Measured properties

Ag2FeGeTe4 (congruent) by measurement -> melting point 717 °C
Mg2SiO4 (forsterite, approximate) by measurement -> melting point 1900 °C
NbC (fcc) by measurement -> melting point 3600 °C
Mo0.885W0.115 by measurement -> melting point 2640 °C
Cs4PbI6 (incongruent) by measurement -> melting point 468 °C
CdFe2O4 (Fd-3m, spinel) by measurement -> melting point 1540 °C
CaCl2(H2O)6 by measurement -> melting point 29 °C
NbC (Fm-3m, rock salt) by measurement -> melting point 3760 °C
BaY2F8 by measurement -> melting point 985 °C
PbCl2 (orthorhombic) by measurement -> melting point 501 °C
Mg12YZn (14H LPSO) by measurement -> melting point 554 °C
Li2MoO4 by measurement -> melting point 703 °C
Ag (polycrystal, interconnect wire) by measurement -> melting point 961 °C
Sm2(MoO4)3 by measurement -> melting point 1074 °C
Na2BaB2O5 (congruent) by measurement -> melting point 846 °C
KY(MoO4)2 by measurement -> melting point 980 °C
Ca2MgSi2O7 (P-421m, akermanite) by measurement -> melting point 1454 °C
Cu2Sb (P4/nmm, tetragonal) by measurement -> melting point 585 °C
TiN (approximate) by measurement -> melting point 3000 °C
CuCN by measurement -> melting point 474 °C
Mn3O4 (β, cubic) by measurement -> melting point 1560 °C
Ti2Ni (incongruent, peritectic) by measurement -> melting point 1015 °C
TeBr4 (monoclinic) by measurement -> melting point 388 °C
GdVO4 (I41/amd, zircon, approximate, congruent) by measurement -> melting point 1780 °C